Reported measurements

- Al2O3 (R-3c, ceramic, corundum, at 1 MHz, 99.9% pure, 15-45 um grains, 298 K): static permittivity (lab-measured) 10
- SiO2 (amorphous, fused quartz, 80-85 field alternations per second): static permittivity (lab-measured) 3.8
- Na0.25La0.75Mg0.25Ti0.75O3 (Pnma, ceramic, perovskite, microwave frequency, 94.1% dense): static permittivity (lab-measured) 48
- HfO2 (film, approximate, ALD film over 100 nm thick grown at 250 C, about 2 at.% hydrogen): static permittivity (lab-measured) 14
- HfO2 (cubic): static permittivity (lab-measured) 50
- NH4H2PO4 (along c): static permittivity (lab-measured) 16
- KTa0.52Nb0.48O3 (along c, 298 K): static permittivity (lab-measured) 485
- Ba0.42Sr0.28Nd0.3Mg0.15Ti0.85O3 (ceramic, at 4.05 GHz, sintered at 1500 C): static permittivity (lab-measured) 93
- BaTiO3 (tetragonal, [111]-poled multidomain, 6.5 um domains, constant stress, along [111], 298 K): static permittivity (lab-measured) 2440
- SiO2 (amorphous, vitreous silica, at 8600 MHz, high hydroxyl, low alkali, 298 K): static permittivity (lab-measured) 3.8
- SiO2 (amorphous, film, approximate, gate dielectric): static permittivity (lab-measured) 3.9
- La(Mg0.5Ti0.5)O3 (ceramic, at 7.1 GHz): static permittivity (lab-measured) 28
- CdS (P63mc, wurtzite, in the basal plane): static permittivity (lab-measured) 8.3
- GaAs (low-frequency): static permittivity (lab-measured) 13
- Pb0.7Ca0.3TiO3 (film, epitaxial sputtered film on Pt/MgO, along [001]): static permittivity (lab-measured) 290
- InAs (300 K): static permittivity (lab-measured) 15